Experimental results

## NaBr (3d5/2, for Br)
Experimental results
core-level binding energy: 68.9 eV

## Ir (4f5/2, for Ir)
Experimental results
core-level binding energy: 63.8 eV

## Ga2O3 (film, β, 3d, for Ga)
Experimental results
core-level binding energy: 20.8 eV

## Yb2O3 (4d3/2, for Yb)
Experimental results
core-level binding energy: 201 eV

## Hf (N5, for Hf)
Experimental results
core-level binding energy: 214 eV

## CaSiO3 (wollastonite, 2p3/2, for Ca)
Experimental results
core-level binding energy: 347 eV

## Na (Na 1s, for Na)
Experimental results
core-level binding energy: 1071.7 eV

## SrF2 (3p1/2, for Sr)
Experimental results
core-level binding energy: 280 eV